composition, source, Néel temperature [K]
"FeF3 (Fd-3m, pyrochlore)", lab-measured, 20
Nd0.6Y0.4MnO3 (polycrystal), lab-measured, 55
"LuMnO3 (film, orthorhombic, strained 80 nm film, approximate)", lab-measured, 40
TbAgSn, lab-measured, 31
"NdFe2Si2 (I4/mmm, canted antiferromagnet above this temperature)", lab-measured, 16
"SeNiO3 (powder, distorted perovskite)", lab-measured, 104
"Mn2As (P4/nmm, tetragonal)", lab-measured, 573
"MnO (first-order transition, type II order)", lab-measured, 117.5
Ag2NiFeF7, lab-measured, 103
CoO (cubic), lab-measured, 291
FeF3, lab-measured, 363.2
"CrSBr (bulk, A-type)", lab-measured, 132